Laboratory data

- Nd0.45Sr0.55MnO3 (A-type layered): magnetic order (lab-measured) antiferromagnetic
- BaVF5 (weak ferromagnetic component): magnetic order (lab-measured) antiferromagnetic